Measured properties

## K2TeBr6 (against 125I/Cu, for Te, 80 K)
Experimental results
isomer shift: 1.72 mm/s

## ZnS (P63mc, wurtzite, 1-5% Fe impurity, single peak, relative to metallic iron, for Fe, 300 K)
Experimental results
isomer shift: 0.69 mm/s

## NaSbF6 (relative to InSb, for Sb)
Experimental results
isomer shift: 10.4 mm/s

## CuFeS2 (I-42d, chalcopyrite, relative to sodium nitroprusside at 298 K, natural sample, for Fe, 298 K)
Experimental results
isomer shift: 0.49 mm/s

## NpAl2 (relative to NpO2, for Np, 4.2 K)
Experimental results
isomer shift: 5.7 mm/s

## AuGa2 (relative to 197Au in Pt source, for Au)
Experimental results
isomer shift: 4.45 mm/s

## Fe9S11 (smythite, relative to metallic Fe, 25.9 T sextet, for Fe, 298 K)
Experimental results
isomer shift: 0.58 mm/s

## Fe3O4 (spinel, B site Fe2.5+, relative to metallic Fe, for Fe, 298 K)
Experimental results
isomer shift: 0.66 mm/s

## BaFeSi4O10 (gillespite, relative to Fe metal at 300 K, for Fe)
Experimental results
isomer shift: 0.75 mm/s

## FeS2 (Pa-3, pyrite, relative to metallic Fe, natural sample, for Fe, 298 K)
Experimental results
isomer shift: 0.313 mm/s

## SbF3 (relative to InSb, for Sb)
Experimental results
isomer shift: -6 mm/s

## FeWO4 (P2/c, wolframite, relative to Rh matrix, for Fe, 300 K)
Experimental results
isomer shift: 0.97 mm/s

## Sb2O5 (relative to InSb, for Sb)
Experimental results
isomer shift: 8.4 mm/s

## MnTiO3 (II, relative to Fe metal; dilute Fe probe, for Fe, 4.2 K)
Experimental results
isomer shift: 1.2 mm/s

## FeNi2S4 (thiospinel, centre shift vs Fe, octahedral Fe2+, for Fe, 298 K)
Experimental results
isomer shift: 0.29 mm/s

## FeOOH (akaganeite (β), relative to iron metal; doublet with smaller splitting, for Fe, 297 K)
Experimental results
isomer shift: 0.38 mm/s

## Na4SnS4(H2O)14 (relative to BaSnO3 source at room temperature, for Sn, 77 K)
Experimental results
isomer shift: 1.17 mm/s

## Sr2Fe1.04Ru0.96O6 (Pnma, polycrystal, Fe4+ minor subspectrum, above 90 K, relative to iron metal at room temperature, for Fe)
Experimental results
isomer shift: -0.13 mm/s

## Li2.29Ti2.83Fe0.13O7 (Pnma, ramsdellite, vs alpha-Fe; octahedral Fe(III), 55% subspectrum, for Fe)
Experimental results
isomer shift: 0.33 mm/s

## NdFe4B4 (R1+eFe4B4 tetragonal (eta phase), relative to iron at room temperature; approximate formula, slight rare-earth excess, for Fe, 300 K)
Experimental results
isomer shift: 0.026 mm/s

## Fe3(PO4)2(H2O)4 (relative to iron metal, Fe site 1, for Fe, 4.2 K)
Experimental results
isomer shift: 1.21 mm/s

## Li2SnF6 (relative to β-Sn, for Sn)
Experimental results
isomer shift: -3.15 mm/s

## FeOCl (against metallic iron at 296 K, for Fe, 300 K)
Experimental results
isomer shift: 0.358 mm/s

## FeF3 (relative to iron foil, high-spin Fe(III), for Fe)
Experimental results
isomer shift: 0.49 mm/s

## InSb (powder, relative to SnO2 source, for Sb, 78 K)
Experimental results
isomer shift: -8.56 mm/s

## Y2Fe14B (16k1 site, vs alpha-Fe, for Fe, 298 K)
Experimental results
isomer shift: -0.03 mm/s

## Fe (Im-3m, α, bcc, relative to 57Co:Rh source at 4.2 K, includes second-order Doppler shift, for Fe, 298 K)
Experimental results
isomer shift: -0.23 mm/s

## Fe3O4 (against stainless steel source; Fe(III) group (A sites), for Fe, 300 K)
Experimental results
isomer shift: 0.45 mm/s

## Bi3Fe5O12 (amorphous, relative to α-Fe at room temperature, for Fe, 298 K)
Experimental results
isomer shift: 0.34 mm/s

## Rb2FeF4 (relative to Fe metal, for Fe, 78 K)
Experimental results
isomer shift: 1.45 mm/s

## SnO2 (relative to Mg2Sn at 77 K, for Sn)
Experimental results
isomer shift: -1.95 mm/s

## SrFeO2.8 (relative to nitroprusside; Fe(IV) line in mixed oxalate decomposition product heated at 700 C, for Fe, 298 K)
Experimental results
isomer shift: 0.27 mm/s